Reported measurements

LaO0.96F0.04FeAs (nominal F content, non-superconducting sample) | lab-measured | Néel temperature 120 K
NaFeGe2O6 (C2/c, powder, pyroxene, monoclinic C2/c, inflection point of susceptibility) | lab-measured | Néel temperature 15 K
YbPdCu4 | lab-measured | Néel temperature 0.8 K
ErNiAl | lab-measured | Néel temperature 5.6 K
UCu1.1Sn0.9 (P63/mmc, CaIn2 type) | lab-measured | Néel temperature 60 K
Pr0.5Sr0.25Ca0.25MnO3 (coincides with charge ordering) | lab-measured | Néel temperature 180 K
CoO (approximate value) | lab-measured | Néel temperature 290 K
CoCO3 | lab-measured | Néel temperature 17.6 K
NiF2 (canted antiferromagnet, weak ferromagnetism) | lab-measured | Néel temperature 73.2 K
NdBa2Cu3O6.78 (powder, Nd sublattice, two-dimensional ordering) | lab-measured | Néel temperature 1.5 K
HoNiGe (Pnma, TiNiSi type) | lab-measured | Néel temperature 5 K
FeTiO3 | lab-measured | Néel temperature 56 K